Q: What superconducting temperature has been measured for B0.0053C0.9947 (film, diamond, zero resistance, boron-doped diamond 0.53% B, (111)-oriented film)?
A: 4.2 K.